Laboratory data

Experiment gives K2V4Al2Si6O20(OH)4 (at 589 nm, roscoelite, anisotropic crystal) a refractive index of 1.69. Experiments find that KAlSiO4 (at 589 nm, kalsilite, natural mineral, 2.1% Na2O, 1.6% Fe2O3, in the basal plane) has a refractive index of 1.543. Experiment gives Au (film, at 600 nm, vacuum-deposited thin film) a refractive index of 0.2. Experiments find that H2Ca5(AsO4)4(H2O)4 (C2/c, at 589 nm, sainfeldite, middle principal value) has a refractive index of 1.61. Experiment gives InP (zincblende) a refractive index of 3.3. Experiment gives K2Mg(SO4)2(H2O)4 (at 589 nm, greatest principal value) a refractive index of 1.487. Experiment gives SiO2 (film, at 550 nm, indicative, varies with preparation) a refractive index of 1.46. Experiment gives CaMn(BeOH)2Si5O13(H2O)2 (Pca21, at 589 nm, chiavennite, least principal value) a refractive index of 1.581. Experiment gives BaF2 (at 254 nm) a refractive index of 1.512. Experiments find that NaPO3 (amorphous, at 589 nm) has a refractive index of 1.482. Experiment gives SiO2 (at 589 nm, low quartz (trigonal), along c) a refractive index of 1.553. Experiment gives LiAlSiO4 (at 589 nm, eucryptite, hexagonal, along c) a refractive index of 1.5195. Experiment gives PbSO4 (at 589 nm, anglesite, birefringent, single value) a refractive index of 1.88. Experiment gives GaP (at indirect band gap photon energy) a refractive index of 3.5. Experiment gives MgF2 (film, evaporated optical coating) a refractive index of 1.38. Experiment gives Te (at 14000 nm, trigonal (32), along c, 293 K) a refractive index of 6.23. Experiment gives Na2Fe(SO4)2(OH)(H2O)3 (at 589 nm, sideronatrite) a refractive index of 1.525. Experiment gives TiO2 (I41/amd, anatase, average, white pigment) a refractive index of 2.55. Experiment gives FeMg2O2(BO3) (Pbam, at 589 nm, ludwigite, least principal value) a refractive index of 1.85. Experiment gives CoSiF6(H2O)6 (at 589 nm, in the basal plane) a refractive index of 1.382. Experiment gives InCl2 a refractive index of 1.726. Experiments find that In0.53Al0.11Ga0.36As (film, at 1900 nm) has a refractive index of 3.33. Experiment gives Al2SiO4F2 (at 589 nm, topaz, middle principal value, 298 K) a refractive index of 1.62. Experiments find that Na2SiO3 (at 589 nm) has a refractive index of 1.52. Experiment gives Ba(ClO3)2(H2O)1 (at 589 nm, middle principal value) a refractive index of 1.577. Experiment gives PbFe4As10O22 (P-1, at 589 nm, ludlockite, middle principal value) a refractive index of 2.055. Experiments find that CeCO3F (at 589 nm, bastnaesite, natural mineral, Ce partly replaced by other rare earths, along c) has a refractive index of 1.819. Experiment gives Sb2O3 (film, at 546 nm) a refractive index of 2.04. Experiments find that PbSe (at 619.9 nm) has a refractive index of 3.65. Experiment gives MnAsO3(OH)(H2O) (at 589 nm, krautite, single value) a refractive index of 1.639. Experiments find that As2S3 (average index) has a refractive index of 2.66. Experiment gives SiO2 (amorphous, commercial fiber, 99.95 wt% SiO2) a refractive index of 1.459.